Experimental results

| compound | formation enthalpy [kJ/mol], experimental |
|---|---|
| Ca2Pb | -215.6 |
| Mn(OH)2 (trigonal, 298 K) | -702 |
| MoO3 (298 K) | -712 |
| KO2 (298 K) | -284 |
| LiAlH4 (monoclinic, 298.15 K) | -117 |
| Al3Ni2 (δ, 298 K) | -283 |
| Mg(OH)2 (298 K) | -912 |
| NbN (298 K) | -237.42 |
| UCl4(NH3)4 | -1540 |
| TiB (reduced from 2340 K using estimated entropy and heat capacity; uncertainty 38 kJ/mol, 298.15 K) | -160.25 |
| KN3 | -1.3 |
| BaHAsO4(H2O) (298 K) | -1722 |
| WSe2 (powder, 298.15 K) | -185.5 |
| Fe7S8 (pyrrhotite, 298 K) | -736.4 |
| Al(NO3)3(H2O)9 (298.15 K) | -3757 |
| HgI2 (red, 298.15 K) | -105.4 |